compound, source, bulk modulus [GPa]
"SiO2 (amorphous, 298 K)", measured, 36.3
"MgO (adiabatic, isotropic average from single-crystal moduli, 200 K)", measured, 164.6
RbH (6-coordinate), measured, 10
Mo, measured, 267
"CaF2 (Fm-3m, fluorite, adiabatic, 298 K)", measured, 86.3
"RbBr (Fm-3m, rock salt, adiabatic, from single-crystal elastic constants, 300 K)", measured, 13.8
Mg0.85Fe0.15SiO3 (perovskite), measured, 257
"SrSe (Fm-3m, rock-salt (B1))", measured, 45
"MgSiO3 (Pnma, polycrystal, perovskite, isothermal, K' assumed 3-5, 298 K)", measured, 258
"CoO (from compression data, NaCl pressure scale)", measured, 170
"LaRu4P12 (Im-3, filled skutterudite)", measured, 172
"MgSiO3 (enstatite, orthorhombic pyroxene, adiabatic, isotropic average, 298 K)", measured, 107.8
"GaP (F-43m, zincblende)", measured, 88
"KI (Fm-3m, rock salt, isothermal, 295 K)", measured, 11.54
CaF2, measured, 85.7
CdGeAs2, measured, 69.7
"CuFeO2 (powder, delafossite, 3rd-order Birch-Murnaghan fit to 10 GPa)", measured, 156
FeS2 (pyrite), measured, 158
"KI (adiabatic, 295 K)", measured, 12.15
"Mg (P63/mmc, hcp, annealed, 298 K)", measured, 35.6
"Mg0.88Fe0.12SiO3 (Pnma, powder, perovskite, isothermal, K0' = 3.9, no pressure medium, 298 K)", measured, 266
Ca(OH)2, measured, 33
"CsCl (Pm-3m, CsCl structure, 300 K)", measured, 17.3
"SrTiO3 (Pm-3m, cubic perovskite, 298 K)", measured, 177